## Bi2Te3 (in the basal plane, 298 K)
Experimental results
thermal conductivity: 0.015 W/(cm K)

## Mo
Experimental results
thermal conductivity: 1.33 W/(cm K)

## Al2O3 (R-3c, ceramic, α, 99.9% pure, grain size 1-6 um, density 3.96 g/cm3, 373 K)
Experimental results
thermal conductivity: 0.27 W/(cm K)

## SrF2 (polycrystal, cast)
Experimental results
thermal conductivity: 0.074 W/(cm K)

## CrSi2 (298 K)
Experimental results
thermal conductivity: 0.071 W/(cm K)

## NaBr (Fm-3m, rocksalt, 298 K)
Experimental results
thermal conductivity: 0.028 W/(cm K)

## U0.926Y0.074O2 (ceramic, 95.3% dense, 870.2 K)
Experimental results
thermal conductivity: 0.0359 W/(cm K)

## C (Fd-3m, diamond, natural, type IIa, 293 K)
Experimental results
thermal conductivity: 26 W/(cm K)